formula	Curie temperature (measured) [K]
YMn0.2Fe0.8O2.8F0.2	620
Y2Co17 (P63/mmc, Th2Ni17 type)	1180
HoCo3B2 (approximate)	10
Pr0.65Sr0.35MnO3	295
Fe85B10Zr5 (amorphous)	411
Fe18Ni62B18Si2 (amorphous)	370
PuGe2	34.5
Mg0.25Mn1.75Ge0.125Sn0.875O4 (Fd-3m, spinel, mean Mn valence 2.13)	49
LuFe10.5Si1.5 (I4/mmm, ThMn12 type)	528
Cs2CuCl4(H2O)2	0.75
MnSi (B20, helimagnetic to paramagnetic transition)	29.5
La0.7Sr0.3MnO3 (R-3c, polycrystal)	369
Pr0.5Dy0.5Fe9 (P6/mmm, polycrystal, hexagonal, CaCu5-derived, nanocrystalline, metastable, milled and annealed)	341
Ni50Mn28.5Ga21.5	375
Fe3B7O13I (boracite, weak ferromagnet)	30
Y2Co12.4Si1.6B	610
La0.7Ca0.15Sr0.15MnO3	336.5
Y2Co7B3	310
La0.7Sr0.3Mn0.95Cu0.05O3 (R-3c, rhombohedral)	365
MnCu2Al (ordered beta-phase)	630
K2CuF4 (K2NiF4 type)	6.25
Ba5Zn2Ti3Fe12O31 (18H)	310
GdNi2 (Fd-3m, MgCu2 type)	75
Pr0.65Sr0.15Ca0.2MnO3 (Pnma, polycrystal, perovskite)	201
GdN (film, nitrogen-deficient, reactive-ion sputtered)	59
NiFe2O4 (Fd-3m, inverse spinel, approximate)	900
Sr2FeReO6 (I4/m)	445
YFe8.5Cr3.5 (I4/mmm, ThMn12 type)	360
Fe(Rh0.879Ir0.121)1.08	613
CrCuRhSe4 (spinel)	255
Pr0.65Sr0.25Ca0.1MnO3 (Pnma, polycrystal, orthorhombic perovskite)	244
Au4V	53